Values from experiment

According to lab measurements, CoAs (MnP type, for Co-As) has a bond length of 2.4 Å. In the laboratory, Fe90Zr10 (amorphous, annealed at 623 K, shorter of two fitted subshells, for Zr-Fe, 298 K) shows a bond length of 2.6 Å. In the laboratory, (NH4)2CrF5(H2O)6 (C2/c, for Cr-O) shows a bond length of 2 Å. According to lab measurements, Zr (Im-3m, β (bcc), for Zr-Zr) has a bond length of 3.1 Å. According to lab measurements, NbPSe (Immm, powder, for Nb-P) has a bond length of 2.6 Å. In the laboratory, ZnFe(SO4)2(OH)(H2O)4 (chaidamuite, mean over first FeO6 octahedron, for Fe-O) shows a bond length of 2 Å. In the laboratory, PBr5 (in PBr4+ group, P-Br(3), for P-Br) shows a bond length of 2.1 Å. According to lab measurements, Ga2O3 (β, mean, octahedral Ga site, for Ga-O) has a bond length of 2 Å. In the laboratory, Ca0.97Na0.03FFeAs (P4/nmm, ZrCuSiAs type, for Fe-As) shows a bond length of 2.4 Å. According to lab measurements, FeOOH (goethite, shortest bond of distorted octahedron, for Fe-O) has a bond length of 1.9 Å. According to lab measurements, IF4SbF6 (tetragonal, axial F in IF4 cation, for I-F) has a bond length of 1.8 Å. According to lab measurements, Bi2Te3 (to outer Te(I) layer, for Bi-Te) has a bond length of 3.1 Å.